Researchers measured Ta34Nb33Hf8Zr14Ti11 and found that its superconducting temperature is 7.3 K.
When HgBa2CaCu2O6 (Hg-1212, highest reported, nominal oxygen content) is measured, the superconducting temperature is 128 K.
When YBa2(Cu0.97Fe0.03)3O7 (ceramic, nominal Fe content, oxygen content 7-delta) is measured, the superconducting temperature is 77 K.
Researchers measured MgB2 (polycrystal, pellets, residual resistivity ratio about 4) and found that its superconducting temperature is 39 K.
When HgBa2Ca2Cu3O8 (Hg-1223, oxygen content 8+delta, ambient pressure, maximum reported) is measured, the superconducting temperature is 135 K.
Researchers measured Nb3Ga (Pm-3n, Cr3Si type, annealed) and found that its superconducting temperature is 16 K.
When Pt (powder, only powdered Pt superconducts) is measured, the superconducting temperature is 0.0019 K.
Researchers measured Ta2PdSe5 and found that its superconducting temperature is 2.5 K.
When Pb is measured, the superconducting temperature is 7.1 K.
When Ba8Si46 (Pm-3n, type I clathrate, nominal composition, high-pressure synthesised) is measured, the superconducting temperature is 8 K.
Researchers measured Ta3Sn (low order) and found that its superconducting temperature is 6.2 K.
When YBa2Cu3O7 (film, in situ film on SrTiO3, sintered at 600 C) is measured, the superconducting temperature is 92 K.
When YBa1.7La0.3Ni0.3Cu2.7O7 (ceramic, orthorhombic, resistive midpoint; nominal oxygen content, 7±δ) is measured, the superconducting temperature is 72 K.
When OsReY (C14) is measured, the superconducting temperature is 2 K.
Researchers measured AuIn and found that its superconducting temperature is 0.6 K.
When Tl2Ba2CuO6 (Tl2201, highest value, falls with oxidation) is measured, the superconducting temperature is 90 K.